Values from experiment

According to lab measurements, Pb (cubic, purest metal, from measured resistivity-temperature coefficient product, 273 K) has a resistivity of 19 μΩ cm.
According to lab measurements, Mg (bulk metal, 293 K) has a resistivity of 4.6 μΩ cm.
In the laboratory, V (bcc, recommended, pure, corrected for thermal expansion, 1800 K) shows a resistivity of 100 μΩ cm.
In the laboratory, Na0.33V2O5 (β, metallic state above metal-insulator transition near 130 K, along b, 298 K) shows a resistivity of 6000 μΩ cm.
In the laboratory, Cr (bulk, 300 K) shows a resistivity of 12 μΩ cm.
In the laboratory, Fe (pure iron, 293 K) shows a resistivity of 10 μΩ cm.
In the laboratory, Pd81Si19 (amorphous, glassy, DC) shows a resistivity of 80 μΩ cm.
In the laboratory, Sn (I41/amd, beta (white tin)) shows a resistivity of 12 μΩ cm.